[lab-measured] AlSb (F-43m, zincblende): bulk modulus = 58 GPa
[lab-measured] Fe3C (Pnma, powder, cementite, compression to 30 GPa, 300 K): bulk modulus = 174 GPa